{"formula": "Nb2C (melts with decomposition)", "source": "experimental", "melting point [°C]": 3080}
{"formula": "CsICl4", "source": "experimental", "melting point [°C]": 228}
{"formula": "FeSi2 (melting maximum of solid solution near FeSi2)", "source": "experimental", "melting point [°C]": 1220}
{"formula": "Th2S3", "source": "experimental", "melting point [°C]": 1847}
{"formula": "BeO (ceramic, 99.5% BeO)", "source": "experimental", "melting point [°C]": 2570}
{"formula": "H2S", "source": "experimental", "melting point [°C]": -85}
{"formula": "KAlSi3O8", "source": "experimental", "melting point [°C]": 1149}
{"formula": "Ag0.930Pt0.070", "source": "experimental", "melting point [°C]": 1040}
{"formula": "KNO3 (β)", "source": "experimental", "melting point [°C]": 334.5}
{"formula": "PdBe", "source": "experimental", "melting point [°C]": 1460}
{"formula": "XeOF4 (solid)", "source": "experimental", "melting point [°C]": -41}
{"formula": "Sb", "source": "experimental", "melting point [°C]": 635}
{"formula": "OsSi (incongruent (peritectic))", "source": "experimental", "melting point [°C]": 1730}
{"formula": "Re5Si3", "source": "experimental", "melting point [°C]": 1810}
{"formula": "NiAl2O4 (spinel)", "source": "experimental", "melting point [°C]": 2020}
{"formula": "(GeH3)3Sb", "source": "experimental", "melting point [°C]": -60}
{"formula": "P (white (yellow))", "source": "experimental", "melting point [°C]": 44.1}
{"formula": "Se (metallic)", "source": "experimental", "melting point [°C]": 220}
{"formula": "KF(H2O)4", "source": "experimental", "melting point [°C]": 19.3}
{"formula": "XeF6 (monoclinic)", "source": "experimental", "melting point [°C]": 49.48}
{"formula": "Dy (β bcc)", "source": "experimental", "melting point [°C]": 1412}
{"formula": "TmBr3", "source": "experimental", "melting point [°C]": 952}
{"formula": "Cu2GeTe3 (incongruent, ternary peritectic)", "source": "experimental", "melting point [°C]": 500}
{"formula": "CuInSnS4 (congruent)", "source": "experimental", "melting point [°C]": 923}
{"formula": "H2S2O7", "source": "experimental", "melting point [°C]": 35.15}
{"formula": "V2O5 (in air + O2)", "source": "experimental", "melting point [°C]": 674}
{"formula": "TiO2", "source": "experimental", "melting point [°C]": 1800}
{"formula": "CoSi (P213, B20)", "source": "experimental", "melting point [°C]": 1460}
{"formula": "AuSn2 (incongruent)", "source": "experimental", "melting point [°C]": 308}
{"formula": "LaNi5", "source": "experimental", "melting point [°C]": 1325}
{"formula": "SiI4", "source": "experimental", "melting point [°C]": 123.8}
{"formula": "NaCeF4 (incongruent)", "source": "experimental", "melting point [°C]": 810}